What is the forbidden gap of PrOs4Sb12? It has none, as it is a metal.

Pr5Si3 is a metal (E_g = 0 eV).